{"formula": "K2SnF6 (3d5/2, C 1s read at 287.4 eV, for Sn)", "source": "measured", "core-level binding energy [eV]": 487.8}